Measured properties

Task: give the experimental result for NaCa2Al5Si5O20(H2O)6 (at 589 nm, thomsonite, least principal value).
Answer: refractive index 1.53

Task: give the experimental result for ZrO2 (at 589 nm, baddeleyite, natural mineral, 95.2 wt% ZrO2, middle principal value).
Answer: refractive index 2.236

Q: What refractive index has been measured for SrHPO4 (at 589 nm, α, greatest principal value)?
A: 1.624.

Task: give the experimental result for ZnAl2O4 (at 589 nm, gahnite).
Answer: refractive index 1.805

Task: give the experimental result for MgAlBO4 (at 589 nm, sinhalite, natural gem, some iron, least principal value).
Answer: refractive index 1.67

Task: give the experimental result for Pb4Zn2(SO4)(SiO4)(Si2O7) (at 589 nm, queitite, least principal value).
Answer: refractive index 1.899

Q: What refractive index has been measured for Na2ZrSi6O15(H2O)3 (at 589 nm, elpidite, single tabulated index)?
A: 1.565.

Q: What refractive index has been measured for NiSeO4(H2O)6 (P41212, at 589 nm, tetragonal)?
A: 1.5393.